{"formula": "(NH4)2Ti(S2O7)3 (P-3, 153 K)", "source": "measured", "unit cell": "a = 9.869 Å, c = 10.999 Å"}
{"formula": "PbFe12O19", "source": "measured", "unit cell": "a = 5.889 Å, c = 23.07 Å"}
{"formula": "Mn0.79Hg0.21Te0.88 (F-43m, zincblende, Te-deficient, annealed in Hg vapour at 550 C)", "source": "measured", "unit cell": "a = 6.362 Å"}
{"formula": "Eu2TiO4 (I4/mmm, K2NiF4 type)", "source": "measured", "unit cell": "a = 3.883 Å, c = 12.532 Å"}
{"formula": "TaS2 (6R, 12-layer superstructure cell, 298 K)", "source": "measured", "unit cell": "a = 3.335 Å, c = 71.24 Å"}
{"formula": "Sn (gray, 298 K)", "source": "measured", "unit cell": "a = 6.489 Å"}
{"formula": "Rh (α (cubic))", "source": "measured", "unit cell": "a = 3.803 Å"}
{"formula": "PbZrO3 (orthorhombic perovskite)", "source": "measured", "unit cell": "a = 5.886 Å, b = 11.749 Å, c = 8.248 Å"}
{"formula": "Hg2SO4", "source": "measured", "unit cell": "a = 8.365 Å, b = 4.426 Å, c = 6.279 Å"}
{"formula": "CdSiO3", "source": "measured", "unit cell": "a = 15.095 Å, c = 6.953 Å"}
{"formula": "Tm (P63/mmc, hcp)", "source": "measured", "unit cell": "a = 3.53 Å, c = 5.58 Å"}
{"formula": "TlNO2 (body-centred cubic)", "source": "measured", "unit cell": "a = 4.21 Å"}
{"formula": "HgTe (zinc-blende)", "source": "measured", "unit cell": "a = 6.461 Å"}
{"formula": "Be4Pr9O20 (orthorhombic)", "source": "measured", "unit cell": "a = 9.541 Å, b = 6.557 Å, c = 7.227 Å"}
{"formula": "DyCrO3", "source": "measured", "unit cell": "a = 5.265 Å, b = 5.52 Å, c = 7.559 Å"}
{"formula": "B(OH)3 (sassolite, triclinic)", "source": "measured", "unit cell": "a = 7.05 Å, b = 7.05 Å, c = 6.57 Å"}
{"formula": "Tl5Ag4As6SbS15 (raberite)", "source": "measured", "unit cell": "a = 8.92 Å, b = 9.429 Å, c = 20.062 Å"}
{"formula": "Au (fcc)", "source": "measured", "unit cell": "a = 4.08 Å"}
{"formula": "GaN (P63mc, wurtzite)", "source": "measured", "unit cell": "c = 5.188 Å"}
{"formula": "Ag3AuTe2 (I4132, petzite, cubic, 298 K)", "source": "measured", "unit cell": "a = 10.38 Å"}
{"formula": "InSe (R3m, γ)", "source": "measured", "unit cell": "a = 4.002 Å, c = 24.961 Å"}
{"formula": "BaMg0.33333Ta0.66667O3 (cubic perovskite)", "source": "measured", "unit cell": "a = 4.088 Å"}
{"formula": "Ni52Mn25Ga23 (polycrystal, 14M martensite, 298 K)", "source": "measured", "unit cell": "a = 4.263 Å, b = 5.505 Å, c = 29.504 Å"}
{"formula": "Se (Se structure, hexagonal)", "source": "measured", "unit cell": "a = 4.35 Å, c = 4.95 Å"}